compound & method & density [kg/m³] \\
\hline
LiF (298 K) & experiment & 2650 \\
Nb (1000 K) & experiment & 8430 \\
H2O (P63/mmc, ice Ih) & experiment & 925 \\
Zr0.67Y0.6Pr0.06O2.33 (Fm-3m, cubic fluorite) & experiment & 5544 \\
Al2O3 (R-3c, sapphire, 300 K) & experiment & 3970 \\
ZnS (P63mc, wurtzite) & experiment & 4030 \\
CaSO4 (P6222, γ (soluble anhydrite), hexagonal, may retain under 0.05 H2O) & experiment & 2558 \\
Mo (standard conditions) & experiment & 10200 \\
PbTi3O7 (monoclinic) & experiment & 5790 \\
Zn3(VO4)2 (Cmce) & experiment & 5000 \\
NH4N3 (solid, 293 K) & experiment & 1346 \\
ZnSO4(H2O)7 (orthorhombic, 298 K) & experiment & 1957 \\
Mn0.5Zn0.5Fe2O4 (Fd-3m, powder, spinel, X-ray density, nanocrystalline, nominal composition, secondary Fe2O3 phase present) & experiment & 5240.5 \\
MnCr2O4 (Fd-3m) & experiment & 4870 \\
AlOOH (Cmcm, boehmite, γ, 298 K) & experiment & 2977 \\
Pt (1800 K) & experiment & 20400 \\
LaB6 (Pm-3m, CaB6 type) & experiment & 4760 \\
MgSO4(H2O)7 (298 K) & experiment & 1670 \\
Au (600 K) & experiment & 19020 \\
Te (trigonal 32) & experiment & 6260 \\
Pt0.44Rh0.56 (300 K) & experiment & 16630 \\
TiO (Fm-3m, rock salt) & experiment & 4888 \\
CaCO3 (Pnma, aragonite) & experiment & 2950 \\
V2O5 (298 K) & experiment & 3370 \\